Values from experiment

## GaN (298 K)
Measured results
hole mobility: 0.004 m²/(V s)

## PbSe (77 K)
Measured results
hole mobility: 3 m²/(V s)

## CdTe (highest value, Hall, 300 K)
Measured results
hole mobility: 0.006 m²/(V s)

## Ge (relatively pure p-type, 100 K)
Measured results
hole mobility: 2.75 m²/(V s)

## AlSb (F-43m, zincblende, highest value, Hall, 300 K)
Measured results
hole mobility: 0.055 m²/(V s)

## GaSb (300 K)
Measured results
hole mobility: 0.08 m²/(V s)

## CdTe (300 K)
Measured results
hole mobility: 0.007 m²/(V s)

## Ge (photoexcited holes under room-temperature background radiation, Cu-doped, donors 1.1e14, acceptors 2.5e15 cm-3, Hall, 8 K)
Measured results
hole mobility: 8.7 m²/(V s)